formula & method & static permittivity \\
\hline
B (R-3m, β-rhombohedral, along c) & experiment & 10 \\
Bi0.5Na0.5TiO3 (R3c, ceramic, rhombohedral perovskite, at 1 MHz) & experiment & 525 \\
ZrV2O7 (ceramic, above 10 MHz, ionic relaxation and grain-boundary polarisation frozen out, some porosity, 298 K) & experiment & 16 \\
BaTiO3 (ceramic, tetragonal, poled, along poling axis, constant strain (clamped), 298 K) & experiment & 1260 \\